composition, source, activation energy of diffusion [kJ/mol]
"Cr0.0408Zr0.9592 (polycrystal, for Zr, 1218 to 1516 K)", experimental, 169.2
"Fe (Fm-3m, γ, interstitial diffusion, for H)", experimental, 50
"Fe0.4Pt0.6 (polycrystal, for Pt, 1053 to 1693 K)", experimental, 280.9
"Zr (Im-3m, polycrystal, β, for C, 1173 to 1523 K)", experimental, 111.8
"Ge (for Sb, 1000 to 1200 K)", experimental, 232
"Fe2Al (A2/B2, approximate composition, for Zn)", experimental, 240
"Fe (for Pt, 1233 to 1533 K)", experimental, 296
"Ti (beta, second of two exponential terms, for Mo, 1173 to 1923 K)", experimental, 306
"Nb0.025Zr0.95Mo0.025 (polycrystal, for Nb, 1473 to 1773 K)", experimental, 213.5
"Zr (Im-3m, polycrystal, β, for Mo, 1628 to 1833 K)", experimental, 243.7
"Zn (hexagonal, for Zn, along c, 513 to 691 K)", experimental, 91.7
"Mo (polycrystal, for Nb, 1973 to 2373 K)", experimental, 379.3